Ge3N4 (amorphous, film, vapor deposited, average over growth temperatures) by measurement -> static permittivity 8
GaAs (low-frequency) by measurement -> static permittivity 13.2
Ba(Mg0.3183Ta0.67)O3 (ceramic, microwave frequency) by measurement -> static permittivity 25
TlBr (Pm-3m, CsCl type, at 0.5-1 MHz) by measurement -> static permittivity 30
CoNb2O6 (component eps22, at 5-500 kHz, along b, 298 K) by measurement -> static permittivity 21.4
BaTiO3 (clamped, along c) by measurement -> static permittivity 60
Ba8Nb4Ti3O24 (ceramic, at 5.6 GHz, sintered at 1400 C) by measurement -> static permittivity 45.3
SiO2 (hexagonal, at 9.1 GHz) by measurement -> static permittivity 5
CsCl by measurement -> static permittivity 6.95
Al2O3 (at 60 Hz, 293 K) by measurement -> static permittivity 9
ZnS (cubic, free (constant stress)) by measurement -> static permittivity 8.2
Ba2NaNb5O15 (clamped, eps33, along c) by measurement -> static permittivity 20
MgO (microwave, typical value, 77 K) by measurement -> static permittivity 9.6
SiO2 (amorphous, fused silica, DC) by measurement -> static permittivity 4
Al2O3 (low audio frequency, 298 K) by measurement -> static permittivity 8.8
TiO2 (P42/mnm, rutile, substrate, typical value) by measurement -> static permittivity 100
Ta2O5 (film, anodised film) by measurement -> static permittivity 28
NaAlSi2O6(H2O) (analcime, at radio frequency) by measurement -> static permittivity 5.88
BaTiO3 (film, vacuum deposited (EB) above 600 C, 0.46 um thick) by measurement -> static permittivity 820
ZnS (low frequency) by measurement -> static permittivity 8.4
Li2MnTiO4 (Fm-3m, disordered NaCl type) by measurement -> static permittivity 14.7
BaZr0.15Ti0.85O3 (ceramic, rhombohedral, 298 K) by measurement -> static permittivity 10586
SbSI (273 K) by measurement -> static permittivity 2200
ZnTe (cubic, -43m) by measurement -> static permittivity 10.1